{"formula": "TiC (fcc)", "source": "experimental", "unit cell": "a = 4.329 Å"}
{"formula": "AlGd (AlEr type)", "source": "experimental", "unit cell": "a = 5.893 Å, b = 11.59 Å, c = 5.695 Å"}
{"formula": "Ba0.975La0.01667TiO3 (P4mm, powder, tetragonal perovskite)", "source": "experimental", "unit cell": "a = 3.994 Å, c = 4.016 Å"}
{"formula": "Gd5Si2Ge2 (polycrystal, monoclinic Gd5Si2Ge2 type, P112_1/a setting, unique axis c, gamma 93.15 deg, 298 K)", "source": "experimental", "unit cell": "a = 7.571 Å, b = 14.773 Å, c = 7.765 Å"}
{"formula": "Ag8SnSe6 (cubic, 298 K)", "source": "experimental", "unit cell": "a = 11.07 Å"}
{"formula": "AuSn (hexagonal)", "source": "experimental", "unit cell": "a = 4.328 Å, c = 5.523 Å"}
{"formula": "NdScO3 (orthorhombic)", "source": "experimental", "unit cell": "a = 5.574 Å, b = 5.771 Å, c = 7.998 Å"}
{"formula": "Tl6Ge2Te6 (triclinic)", "source": "experimental", "unit cell": "c = 10.38 Å"}
{"formula": "Li1.8Mn0.9Ni0.1O2.8 (R-3m, powder, α-NaFeO2 type)", "source": "experimental", "unit cell": "a = 2.848 Å, c = 14.212 Å"}
{"formula": "Mo3P (Fe3P type)", "source": "experimental", "unit cell": "a = 9.729 Å"}
{"formula": "NH4Al(SO4)2 (P321, H3_2 (KAl(SO4)2 type))", "source": "experimental", "unit cell": "a = 4.72 Å, c = 8.23 Å"}
{"formula": "BaAl2O4 (H2_8 type)", "source": "experimental", "unit cell": "a = 5.22 Å, c = 8.78 Å"}
{"formula": "BaTi0.96Zr0.04O3 (Pm-3m, ceramic, cubic perovskite, nominal composition, trace BaZrO3 second phase)", "source": "experimental", "unit cell": "a = 4.017 Å"}
{"formula": "Ti0.95Cr0.05 (omega, quenched, composition given as 5% Cr)", "source": "experimental", "unit cell": "a = 4.616 Å, c = 2.827 Å"}
{"formula": "ErS (Fm-3m, NaCl type)", "source": "experimental", "unit cell": "a = 5.424 Å"}
{"formula": "HfRhSn (P-62m, Fe2P type)", "source": "experimental", "unit cell": "a = 7.318 Å, c = 3.577 Å"}